Measured properties

As measured, InSb (film, p-type, Be-implanted to 2e18 cm-3 and annealed, 0.6 um layer on GaAs, Hall, 77 K) is found to have a hole mobility of 535 cm²/(V s).